Laboratory data

As measured, Mn(HSO4)2 (P21/c, 298 K) is found to have a formation enthalpy of -458 kcal/mol.
FeTiO3 (ilmenite, 298 K) was studied experimentally, and its formation enthalpy equals -296 kcal/mol.
As measured, (NH4)3PO4 (298 K) is found to have a formation enthalpy of -402 kcal/mol.
Mn5N2 (298 K) was studied experimentally, and its formation enthalpy equals -48 kcal/mol.